Values from experiment

Si (positive-defect contribution to intrinsic diffusivity, for B) by measurement -> activation energy of diffusion 3.46 eV
Si (for Al) by measurement -> activation energy of diffusion 3.3564 eV